K2Cr3As3 has no band gap: it is a metal.

Cr7C3 has no band gap: it is a metal.